Laboratory data

compound	bond length (measured) [Å]
Pt (for Pt-Pt, 298 K)	2.775
Mg5(SiO4)2F1.3(OH)0.7 (P21/c, chondrodite, shortest of four, for Si-O)	1.617
Mo3Ga (Pm-3n, A15, for Mo-Mo)	2.47
SnP (Fm-3m, powder, NaCl type, high-pressure phase quenched to ambient, for Sn-P)	2.768
AlB2 (P6/mmm, AlB2 type, hP3, for B-B)	1.735
Ne (Fm-3m, fcc, for Ne-Ne)	3.1564
NaAlSi3O8 (P-1, low albite, mean distance, seven-coordinated Na, for Na-O, 300 K)	2.63
Zr4(OH)8(H2O)16Cl8 (bridging hydroxyl, for Zr-O)	2.14
ZnO (wurtzite, for Zn-O)	1.99
Cu1.8Mo6S8 (P-1, triclinic, mean distance, for Mo-S, 250 K)	2.46
HgTe (zincblende, for Hg-Te, 298 K)	2.798
CsIBr2 (shorter of two unequal bonds, for I-Br)	2.62